Ba2MgPuO6 (298.15 K) by measurement -> formation enthalpy -3000 kJ/mol
NH2SO3H (298 K) by measurement -> formation enthalpy -675 kJ/mol
MgSO4(H2O)7 (orthorhombic, 298 K) by measurement -> formation enthalpy -3390 kJ/mol
Al2Se3 (298 K) by measurement -> formation enthalpy -540 kJ/mol
NH4HCO3 (298 K) by measurement -> formation enthalpy -852 kJ/mol
AlP (relative to white phosphorus, 298 K) by measurement -> formation enthalpy -164 kJ/mol
Cr4C (298 K) by measurement -> formation enthalpy -69 kJ/mol
WS2 (tungstenite, 298.15 K) by measurement -> formation enthalpy -242 kJ/mol
Ca3Al2O6 (Pm-3m, cubic, E9_1 type, 298 K) by measurement -> formation enthalpy -3600 kJ/mol
(UO2)2P2O7 (298 K) by measurement -> formation enthalpy -4230 kJ/mol
Ag2Se (α (naumannite)) by measurement -> formation enthalpy -43 kJ/mol
KMg3AlSi3O10(OH)2 (phlogopite, 298 K) by measurement -> formation enthalpy -6210 kJ/mol
Ta2C (α, hexagonal, 298 K) by measurement -> formation enthalpy -198 kJ/mol
MoCl2 (298 K) by measurement -> formation enthalpy -288 kJ/mol
ErCl3(H2O)6 (monoclinic) by measurement -> formation enthalpy -2840 kJ/mol
ScCl3 (CrCl3 type) by measurement -> formation enthalpy -926 kJ/mol